Reported measurements

TiBr3 (R-3, BiI3 type) | experimental | unit cell c = 18.65 Å
CoGeTe (orthorhombic) | experimental | unit cell b = 6.229 Å